Experimental results

formula & method & thermal conductivity [W/(m K)] \\
\hline
BeO (ceramic, packaging ceramic, density 2.9 g/cm3) & experiment & 260 \\
Cd (P63/mmc, hcp, 298 K) & experiment & 93.5 \\
Ni (773 K) & experiment & 58.6 \\
U (reactor grade purity, 373 K) & experiment & 27.9 \\
NiAl (Pm-3m, B2, 298 K) & experiment & 76 \\
Mo (173 K) & experiment & 152.7 \\
AgPb100InTe102 (lattice part, at high temperature (exact temperature not stated)) & experiment & 0.79 \\
BeO (1273 K) & experiment & 29 \\